By experiment, one obtains for PbS (transverse, 0 K) a hole mass of 0.075 m_e.
Measurements on ZnS (hexagonal, heavy hole, in the basal plane) yield a hole mass of 0.49 m_e.
Measurements on PbS (1e+19 carriers per cm³, density-of-states, per valley (4 valleys), p-type, 300 K) yield a hole mass of 0.18 m_e.
Measurements on GaP (F-43m, zinc blende, density-of-states) yield a hole mass of 0.6 m_e.
By experiment, one obtains for SiC (3C, high-field, 45 K) a hole mass of 0.45 m_e.
Measurements on Si (approximate scalar mass, light holes) yield a hole mass of 0.16 m_e.
Measurements on Si (approximate, averaged over anisotropy, light holes) yield a hole mass of 0.16 m_e.
Measurements on Ge (band curvature mass, heavy holes, 298 K) yield a hole mass of 0.34 m_e.